## Sr9La5Cu24O41
Lab-measured results
magnetic order: antiferromagnetic

## YBa2Cu3O6.05
Lab-measured results
magnetic order: antiferromagnetic

## EuH2 (semiconductor)
Lab-measured results
magnetic order: ferromagnetic

## NaFeF4 (powder, 4.2 K)
Lab-measured results
magnetic order: antiferromagnetic

## Pr (fcc)
Lab-measured results
magnetic order: ferromagnetic

## FeF2 (bc tetragonal)
Lab-measured results
magnetic order: antiferromagnetic

## KMnF4
Lab-measured results
magnetic order: antiferromagnetic

## ErRhO3 (orthorhombic)
Lab-measured results
magnetic order: antiferromagnetic